Values from experiment

formula	saturation magnetisation (experimental) [T]
Sm0.95Yb2.05Ga1Fe4O12 (Ia-3d, film, garnet, 4.5 um thick film)	0.034
Co90Zr10 (amorphous)	1.4
Fe3O4 (film, spinel, 50 nm single-crystal film on MgO)	0.55
Sm2(Co0.8Fe0.2)17	1.38
Co70.5Fe4.5Si10B15 (amorphous)	0.88
Yb2PrFe4GaO12 (film)	0.0386
PbFe12O19 (M-type hexagonal ferrite, 293 K)	0.402
Fe (pure iron)	2.16